Laboratory data

composition	Debye temperature (experimental) [K]
Tl (calorimetric, 298 K)	91
RbCl (elastic, 298 K)	168
Ti (hexagonal)	400
La1.85Sr0.15CuO4 (calorimetric)	356
Ca (fitted where Cv is about half the Dulong-Petit value, calorimetric)	230
KCl (from low-temperature heat capacity, calorimetric)	235
Ge (Debye fit near T = 0.3 theta, calorimetric)	370
ZnS (near 0 K, from T^3 law, calorimetric)	315
Ag (Debye fit where heat capacity is half the Dulong-Petit value, calorimetric)	215
NaCl (Fm-3m, NaCl structure, from room-temperature elastic constants, elastic, 298 K)	322
Al2O3	1045
Hf (calorimetric)	260